Experimental results

| composition | unit cell, lab-measured |
|---|---|
| TbCo2B2C (298 K) | a = 3.52 Å, c = 10.52 Å |
| La2S3 (γ) | a = 8.72 Å |
| Ca2(BN2)F (orthorhombic) | a = 9.18 Å, b = 3.65 Å, c = 9.97 Å |
| Ti2.67S4 (P63mc, 4H) | c = 11.44 Å |
| YBa2Cu3O6.94 (ceramic, orthorhombic) | a = 3.82 Å, b = 3.89 Å, c = 11.67 Å |
| Ca5H2(AsO4)4(H2O)9 (guerinite) | c = 6.69 Å |
| NaCaHSiO4 (monoclinic, unique axis c, gamma 122 deg) | a = 5.71 Å, b = 5.45 Å, c = 7.03 Å |
| Ho2Ni3B6 (298 K) | a = 7.69 Å |
| LaNi3 | a = 5.08 Å, c = 25.11 Å |
| CuMnO2 (crednerite) | a = 5.6 Å |
| Ca(Fe0.5Sb0.5)O3 (orthorhombic) | a = 5.54 Å, b = 5.47 Å, c = 7.74 Å |
| Gd2.1Co16.8 (R-3m, Th2Zn17 type) | a = 8.43 Å, c = 12.09 Å |